Measurements on O (α, to δ phase, low temperature, approximate) yield a transition pressure of 3 GPa.
By experiment, one obtains for AlAs (F-43m, film, zincblende, to opaque high-pressure beta phase, on increasing pressure, 298 K) a transition pressure of 12.3 GPa.
By experiment, one obtains for Ga (oC8, to oC104, 298 K) a transition pressure of 2 GPa.
By experiment, one obtains for H2O (ice V, to ice VI, 253.15 K) a transition pressure of 0.6242 GPa.
By experiment, one obtains for CdTe (cinnabar, to NaCl structure, pressure increase) a transition pressure of 3.9 GPa.
By experiment, one obtains for Bi (Bi I (rhombohedral), to Bi II (monoclinic), 298 K) a transition pressure of 2.52 GPa.
Measurements on NiI2 (insulator-to-metal transition with loss of antiferromagnetism, approximate) yield a transition pressure of 17 GPa.
By experiment, one obtains for PdF2 (P42/mnm, rutile type, to CaF2 type) a transition pressure of 6 GPa.
Measurements on Cs (bcc, to fcc) yield a transition pressure of 2.3 GPa.
By experiment, one obtains for InSb (F-43m, zincblende, to Cmcm superstructure, on pressure increase, approximate, 298 K) a transition pressure of 3 GPa.
By experiment, one obtains for CuFeS2 (powder, to disordered rocksalt structure, approximate, 298 K) a transition pressure of 6.5 GPa.
Measurements on KCN (III, to IV, 403 K) yield a transition pressure of 4.01 GPa.
By experiment, one obtains for K (oP8, to K-V, 298 K) a transition pressure of 90 GPa.
Measurements on S (S-II, bct, to S-III, onset; complete at 100 GPa) yield a transition pressure of 75 GPa.
By experiment, one obtains for Ce (mS4, to tI2) a transition pressure of 12.2 GPa.
Measurements on LaFeO3 (Pnma, orthorhombic perovskite, Pbnm, to Ibmm structure, solid-state-synthesised sample) yield a transition pressure of 21.1 GPa.